Laboratory data

formula & method & core-level binding energy [eV] \\
\hline
KCl (2p, relative to vacuum level, for Cl) & experiment & 203.5 \\
Ga2O3 (powder, monoclinic, 2p3/2, for Ga) & experiment & 1117.9 \\
Al2O3 (1s, for O) & experiment & 531 \\
SrF2 (powder, 3d5/2; doped with 5 mol% Ce and 5 mol% Eu, nanocrystalline; C 1s at 284.8 eV, for Sr) & experiment & 133.5 \\
Si (2p, for Si, 298 K) & experiment & 99.4 \\
UO2 (4f7/2, for U) & experiment & 380.8 \\
Sb (3p3/2, relative to valence band top, for Sb) & experiment & 766.3 \\
AuCN (4f7/2, referenced to Au metal 4f7/2 at 84.0 eV, for Au) & experiment & 85.2 \\
Sb (4d3/2, for Sb) & experiment & 33 \\
Te (3d3/2, for Te) & experiment & 582.2 \\
Mg (2p1/2, apparently relative to vacuum level, for Mg) & experiment & 52.9 \\
Ba (M4, for Ba) & experiment & 796 \\